Reported measurements

formula & method & formation enthalpy [kJ/mol] \\
\hline
Na2SO4 (III, 298 K) & experiment & -1381.4 \\
BN (298 K) & experiment & -252.3 \\
CdF2 (298 K) & experiment & -700.4 \\
TlF (298 K) & experiment & -324.6 \\
FeOOH (goethite, 298.15 K) & experiment & -561.66 \\
UTeO5 (schmitterite, selected mean of two calorimetric values, 298.15 K) & experiment & -1603.1 \\
CeN & experiment & -340.2 \\
Ca2Pb (orthorhombic, 298 K) & experiment & -209.2 \\
CdS (298 K) & experiment & -154.56 \\
TiBr3 (298.15 K) & experiment & -550.2 \\
Mo2S3 (298 K) & experiment & -410.2 \\
SnSe2 (assessed from calorimetry, vapour pressure and emf data, 298 K) & experiment & -114.9 \\